Values from experiment

According to lab measurements, AlAsO4 (P3121, α-quartz structure, 373 K) has a unit cell of a = 5.03 Å, c = 11.21 Å.
In the laboratory, V3O5 (monoclinic) shows a unit cell of a = 9.99 Å, b = 5.03 Å, c = 9.85 Å.
In the laboratory, Ce2Ni7 (P63/mmc, powder, Ce2Ni7 type) shows a unit cell of a = 4.93 Å, c = 24.45 Å.
In the laboratory, NbSi2 (P6222, CrSi2 type) shows a unit cell of a = 4.8 Å, c = 6.6 Å.